{"formula": "TiB2", "source": "experimental", "Seebeck coefficient [μV/K]": -5.1}
{"formula": "CuCr2Se4 (Fd-3m, ceramic, spinel, pressure-sintered, 98.5% dense, 298 K)", "source": "experimental", "Seebeck coefficient [μV/K]": 20}
{"formula": "Pu (δ, approximate)", "source": "experimental", "Seebeck coefficient [μV/K]": 2}
{"formula": "Pb0.99In0.01Te (film, 3e+18 carriers per cm³, n-type, polycrystalline film, 300 K)", "source": "experimental", "Seebeck coefficient [μV/K]": -350}